Experiments find that Fe3O4 (magnetite, below Verwey transition, B-site Fe3+ (I), no applied field, for Fe, 4.2 K) has a hyperfine field of 52.2 T. Experiment gives Fe0.94Si0.06 (Fe with 2 Si nearest neighbours, mechanically polished surface, for Fe, 298 K) a hyperfine field of 28.4 T. Experiment gives Y2Co14B (8j1 site, for Co, 4.2 K) a hyperfine field of 12.07 T. Experiments find that Fe (film, α, α-Fe component in sputtered Fe/AlN multilayers, for Fe, 298 K) has a hyperfine field of 34 T. Experiments find that BaFeO4 (for Fe, 2.8 K) has a hyperfine field of 11.8 T. Experiment gives Gd1.85Sr0.15Cu0.95Fe0.05O4 (polycrystal, T', E site (fourfold), for Fe, 15 K) a hyperfine field of 34 T. Experiments find that Gd2Fe14B (16k1 site, for Fe, 298 K) has a hyperfine field of 30.3 T. Experiment gives SrFe12O19 (2b site, for Fe, 298 K) a hyperfine field of 42.2 T. Experiment gives Fe2O3 (α, component of multiphase laser-deposited sample, for Fe, 298 K) a hyperfine field of 51.8 T. Experiment gives BaFe10Mn2O19 (powder, hexaferrite, 4f1 site, for Fe, 300 K) a hyperfine field of 47 T. Experiments find that BaCr2Fe10O19 (P63/mmc, magnetoplumbite, 2a site, for Fe, 298 K) has a hyperfine field of 49.7 T. Experiment gives Fe2.625Cr0.375Al0.5Si0.5 (Fe with 3 Fe nearest neighbours, for Fe, 298 K) a hyperfine field of 14.48 T. Experiment gives Fe2O3 (γ (maghemite), tetrahedral Fe3+, for Fe, 298 K) a hyperfine field of 50.2 T. Experiment gives Li0.61Ti0.29Fe2.07O4 (powder, spinel, octahedral B site, for Fe, 77 K) a hyperfine field of 53.2 T. Experiments find that Yb2Co3Al9 (for Yb, 0.06 K) has a hyperfine field of 95 T. Experiments find that Fe3O4 (magnetite, higher-field of two sextets, for Fe, 298 K) has a hyperfine field of 49 T.